Measured properties

Ni0.25Zn0.75Al2O4 (Fd-3m, spinel) was studied experimentally, and its unit cell equals a = 8.083 Å.
Sm2O3 (Ia-3, C-type (cubic Mn2O3 type)) was studied experimentally, and its unit cell equals a = 10.893 Å.
As measured, NiPt (P4/mmm, L1_0) is found to have a unit cell of a = 3.82 Å, c = 3.59 Å.
Cd3As2 (P42/nmc, Zn3P2 type) was studied experimentally, and its unit cell equals a = 8.95 Å, c = 12.7 Å.
As measured, NaZn(H2O)2BP2O8(H2O) (hexagonal) is found to have a unit cell of a = 9.462 Å.
Na2Ca2(H2O)8Al6Si9O30 (mesolite) was studied experimentally, and its unit cell equals a = 18.405 Å, b = 56.655 Å, c = 6.544 Å.
As measured, Rb3PrF7 (Fm-3m, cubic) is found to have a unit cell of a = 9.54 Å.
LiBa2B5O10 (monoclinic) was studied experimentally, and its unit cell equals a = 4.414 Å, b = 14.576 Å, c = 6.697 Å.
Cu2Ge1.55Se3 (orthorhombic) was studied experimentally, and its unit cell equals a = 3.932 Å, b = 22.242 Å, c = 11.796 Å.
GaIn2AsSe3 (powder, cubic) was studied experimentally, and its unit cell equals a = 5.744 Å.
As measured, NiCl2 (R-3m, C19 type) is found to have a unit cell of c = 17.35 Å.
Ca (Fm-3m, ccp, 291 K) was studied experimentally, and its unit cell equals a = 5.612 Å.
As measured, H3PO4(H2O)0.5 (monoclinic) is found to have a unit cell of a = 7.92 Å, b = 12.99 Å, c = 7.47 Å.
As measured, FePO4 (P3121, low-quartz) is found to have a unit cell of a = 5.051 Å, c = 11.27 Å.
As measured, Tm2Fe17C2.5 (P63/mmc, Th2Ni17 type, C content approximate, 298 K) is found to have a unit cell of a = 8.6 Å, c = 8.43 Å.
As measured, Bi2Sr2Ca4Cu5O14 (film, 2245, as-grown MBE film, 2245-like, nominal composition) is found to have a unit cell of c = 50.4 Å.